Laboratory data

Task: give the experimental result for RbFeBr3 (P63cm, powder, approximate, three-dimensional ordering).
Answer: Néel temperature 5.5 K

Q: What Néel temperature has been measured for Cr0.5Ag0.5PS3 (3D ordering, susceptibility maximum)?
A: 7 K.

Q: What Néel temperature has been measured for TmTe (cubic)?
A: 0.43 K.

Task: give the experimental result for GdAlO3.
Answer: Néel temperature 3.87 K

Q: What Néel temperature has been measured for FeTiO3 (ilmenite)?
A: 60 K.

Task: give the experimental result for Fe0.807Mg0.193Cl2.
Answer: Néel temperature 17.6 K

Task: give the experimental result for BaFe2As2 (Fe sublattice ordering, undoped parent).
Answer: Néel temperature 143 K

Q: What Néel temperature has been measured for Fe0.3Co0.7Si (P213, B20, helimagnetic ordering temperature)?
A: 7 K.

Q: What Néel temperature has been measured for Sm (α)?
A: 106 K.

Task: give the experimental result for RbFeCl3.
Answer: Néel temperature 2.55 K

Task: give the experimental result for Co0.75Cu0.25Rh2S4.
Answer: Néel temperature 295 K

Q: What Néel temperature has been measured for MnSeO4 (Pnma, β, ZnSO4 type)?
A: 30 K.